Measured properties

As measured, Na4Zr2Si3O12 (ceramic, NaSICON, 298 to 1073 K) is found to have a linear thermal expansion coefficient of 8.48 10⁻⁶/K.

MgAl2O4 (spinel) was studied experimentally, and its linear thermal expansion coefficient equals 8.1 10⁻⁶/K.